## DyAl
Experimental results
Curie-Weiss temperature: 17 K

## Co0.5Ga0.5 (slow-cooled)
Experimental results
Curie-Weiss temperature: -75 K

## CaLa0.3Pr0.7BaCu3O7 (polycrystal, tetragonal, Curie-Weiss fit with temperature-independent term)
Experimental results
Curie-Weiss temperature: -17.8 K

## Mn0.02Ag0.98 (approximate, spin-glass alloy)
Experimental results
Curie-Weiss temperature: 2 K